Experimental results

composition	formation enthalpy (measured) [kcal/mol]
RbI	-84
Zn(NO3)2(H2O)1 (298 K)	-191.99
TiOCl (298 K)	-184.2
PbO (red, 298 K)	-52.3
Ni7Si13 (298 K)	-150.1
Ca2MgSi2O7 (akermanite, 298 K)	-902.3
MoO2 (tetragonal, TiO2 type, 298 K)	-130
Na2CO3 (298 K)	-272
SrF2	-290.5
EuS (298 K)	-97.5
NH4Br (solid, 298 K)	-64.57
GeO2 (hexagonal, 298 K)	-132.2
Nd(NO3)3 (298 K)	-294.2
Bi2Se3 (298 K)	-33.5
NdSe (298 K)	-86
Li2CO3 (298 K)	-290.8